CdGeP2 (1e+12 carriers per cm³, 298 K) by measurement -> electron mobility 300 cm²/(V s)
InBi (300 K) by measurement -> electron mobility 30 cm²/(V s)
GaN (film, 5e+19 carriers per cm³, n-type, unintentionally doped, high-pressure solution growth) by measurement -> electron mobility 60 cm²/(V s)
CdSe (hexagonal, 6mm, undoped, 300 K) by measurement -> electron mobility 800 cm²/(V s)
Na0.7WO3 (approximate value, metallic bronze, 298 K) by measurement -> electron mobility 20 cm²/(V s)
CdSe (intrinsic, low impurity concentration, 300 K) by measurement -> electron mobility 800 cm²/(V s)
HgS (α, in the basal plane) by measurement -> electron mobility 10 cm²/(V s)
SiC (6H, drift, 300 K) by measurement -> electron mobility 300 cm²/(V s)